Reported measurements

Mg13Zn30Sm3 (P63/mmc, polycrystal, μ3 (hexagonal)) | lab-measured | unit cell a = 14.6 Å, c = 8.71 Å
CsF (Fm-3m, NaCl type) | lab-measured | unit cell a = 6.01 Å
HgI2 (α, tetragonal) | lab-measured | unit cell a = 4.36 Å, c = 12.45 Å
ZrCr2 (P63/mmc, C14, unbaked) | lab-measured | unit cell c = 8.25 Å
Zn4O(BO2)6 (I-43m, cubic) | lab-measured | unit cell a = 7.48 Å
K6Na3Al9Si27O72(H2O)21 (P6/mmm, Linde type L (LTL)) | lab-measured | unit cell a = 18.4 Å, c = 7.52 Å
Mo5As4 (I4/m, Ti5Te4 type) | lab-measured | unit cell a = 9.6 Å, c = 3.28 Å
DyFe10V2 (I4/mmm, ThMn12 type) | lab-measured | unit cell a = 8.49 Å, c = 4.77 Å
MgI2 (hP3) | lab-measured | unit cell a = 4.15 Å
Nb2O5 (TT, pseudo-hexagonal) | lab-measured | unit cell c = 3.92 Å
Pb4V6O16(SeO3)3(H2O) (monoclinic) | lab-measured | unit cell a = 7.14 Å, b = 21.31 Å, c = 7.2 Å
ZnAl2(PO4)2(OH)2(H2O)3 (kleemanite) | lab-measured | unit cell a = 7.29 Å, b = 7.19 Å, c = 9.76 Å
SmInAu (P-62m, powder, Fe2P type) | lab-measured | unit cell a = 7.72 Å
YBa2Cu3O7 (ceramic, orthorhombic, oxygen content 7-x) | lab-measured | unit cell c = 11.67 Å
SiC (F-43m, 3C zincblende, 300 K) | lab-measured | unit cell a = 4.4 Å
NaAl11O17 (P63/mmc, D5_6 type) | lab-measured | unit cell a = 5.59 Å, c = 22.5 Å
FeAsO4(H2O)3.5 (kankite) | lab-measured | unit cell a = 18.8 Å, b = 17.49 Å, c = 7.63 Å
GdMo6Se8 (R-3, rhombohedral, hexagonal axes) | lab-measured | unit cell a = 9.45 Å, c = 11.84 Å
Ca(BiO)2(CO3)2 (beyerite) | lab-measured | unit cell a = 3.79 Å, c = 21.81 Å
HFe3Al2(PO4)4F(H2O)18 (mcauslanite, triclinic) | lab-measured | unit cell a = 10.05 Å, b = 11.57 Å, c = 6.89 Å
Ni(OH)2 (P-3m1, CdI2 type) | lab-measured | unit cell c = 4.62 Å
Hg0.7Cd0.2Zn0.1S (saukovite, cubic) | lab-measured | unit cell a = 5.8 Å
CaMg4Al5B3Si6O27(OH)4 (tourmaline) | lab-measured | unit cell a = 15.86 Å, c = 7.19 Å
YAsO4 (I41/amd, ZrSiO4 type) | lab-measured | unit cell c = 6.23 Å
Zn2SnO4 (Fd-3m, spinel, inverse spinel) | lab-measured | unit cell a = 8.7 Å
AgI (hexagonal) | lab-measured | unit cell a = 4.59 Å, c = 7.51 Å
PbLu0.5Ta0.5O3 (monoclinic perovskite) | lab-measured | unit cell a = 4.15 Å
BaRh2 (Fd-3m, C15) | lab-measured | unit cell a = 7.85 Å
CsCl (Fm-3m, rock-salt, high-temperature phase, above 445 C) | lab-measured | unit cell a = 7.1 Å
CoTaTi (P63/mmc, MgZn2 type (C14)) | lab-measured | unit cell a = 4.89 Å, c = 8.14 Å
ZnSiO3 (monoclinic pyroxene (clinopyroxene)) | lab-measured | unit cell a = 9.79 Å, b = 9.16 Å, c = 5.3 Å
Mg2Sn (Fm-3m, antifluorite) | lab-measured | unit cell a = 6.76 Å